Laboratory data

[lab-measured] GdPt2 (Fd-3m, MgCu2 type): unit cell = a = 7.635 Å
[lab-measured] Ta (bcc): unit cell = a = 3.31 Å
[lab-measured] NaBr (rock-salt): unit cell = a = 5.973 Å
[lab-measured] CuAlGeSe4 (tetragonal, cell with a = 557.5 pm): unit cell = c = 10.682 Å
[lab-measured] Ga0.5In0.5P (polycrystal, 300 K): unit cell = a = 5.66 Å
[lab-measured] Bi4S3 (R-3m, ikunolite, natural mineral, about 8% of S replaced by Se): unit cell = a = 4.15 Å, c = 39.19 Å
[lab-measured] Ca0.03WO3 (tetragonal perovskite bronze): unit cell = a = 5.244 Å, c = 3.873 Å
[lab-measured] NbN0.92 (Fm-3m, δ, NaCl type): unit cell = a = 4.388 Å
[lab-measured] Al6(AsO4)3(OH)9(H2O)16 (bettertonite): unit cell = a = 7.773 Å, b = 26.991 Å, c = 15.867 Å
[lab-measured] Cr3Rh (Pm-3n, A15): unit cell = a = 4.673 Å
[lab-measured] Fe0.885S (pyrrhotite, defect niccolite type): unit cell = a = 3.44 Å, c = 5.709 Å
[lab-measured] Ti3AlCN (polycrystal, hexagonal): unit cell = a = 3.044 Å, c = 18.414 Å
[lab-measured] Nb2C (P-31m, hexagonal): unit cell = a = 5.417 Å, c = 4.972 Å
[lab-measured] Ta5Si3 (low-temperature tetragonal): unit cell = a = 6.516 Å, c = 11.873 Å
[lab-measured] Y3Fe27.4V1.6H2.2 (powder): unit cell = a = 10.602 Å, b = 8.506 Å, c = 9.682 Å
[lab-measured] CsTaN2 (Fd-3m): unit cell = a = 8.743 Å
[lab-measured] Fe (Fm-3m, γ, fcc, phase stable above 906 C): unit cell = a = 3.63 Å
[lab-measured] K2SrFe(NO2)6 (J2_1 or related structure): unit cell = a = 10.3 Å
[lab-measured] PdH0.61 (β, 293 K): unit cell = a = 4.018 Å
[lab-measured] Pd3Bi2S2 (I213, vymazalováite, cubic): unit cell = a = 8.31 Å
[lab-measured] Co(OH)2 (P-3m1, β, CdI2 type): unit cell = a = 3.173 Å, c = 4.64 Å
[lab-measured] CoCl2(H2O)2 (MnCl2·2H2O type, 298 K): unit cell = a = 7.279 Å, b = 8.553 Å, c = 3.569 Å
[lab-measured] Fe3O4 (Fd-3m, magnetite, annealed at 1500 K in CO/CO2, vacancy concentration 2e17 cm-3): unit cell = a = 8.398 Å
[lab-measured] Al72.5Ni16.5Co11 (decagonal quasicrystal, S1 superstructure, period along tenfold axis, rounded, along c): unit cell = c = 8 Å